Measured properties

Task: give the experimental result for Pr0.67Ba0.33Mn0.95Fe0.05O3.
Answer: Curie temperature 128 K

Q: What Curie temperature has been measured for Mn3SbN (polycrystal, antiperovskite, ferrimagnetic-like order, first-order transition)?
A: 353 K.

Task: give the experimental result for LaFe11.5Si1.5 (Fm-3c, NaZn13 type).
Answer: Curie temperature 194 K

Task: give the experimental result for RbMnFe(CN)6 (I-4m2, low-temperature tetragonal, field-cooled at 10 Oe).
Answer: Curie temperature 11.3 K